Reported measurements

According to lab measurements, Cu (simultaneous fit to several data sets, for Cu) has an activation energy of diffusion of 2.12 eV.
In the laboratory, Si (low dopant concentration, below 1e18 cm-3, for P) shows an activation energy of diffusion of 3.66 eV.